## SiO2 (quartz, AT-cut, rotated plate axes)
Lab-measured results
piezoelectric coefficient d26: 3.1 pC/N